Experimental results

| compound | heat capacity [J/(mol K)], experimental |
|---|---|
| BiCl3 (298.15 K) | 100.4 |
| KF | 50.3 |
| Ni (fcc, 300 K) | 27.6 |
| ZnO (P63mc, wurtzite, 298 K) | 40.2 |
| K (Im-3m, bcc, 298 K) | 29.6 |
| Al (mean over 0 to 100 °C, 273 to 373 K) | 24.3 |
| Pb (298 K) | 25 |
| MgSiO3 (clinoenstatite, 298 K) | 81.9 |